Measured properties

Measurements on Mg51Zn20 (Immm, directly measured density) yield a density of 3 g/cm³. Measurements on KBF4 (298 K) yield a density of 2.55 g/cm³.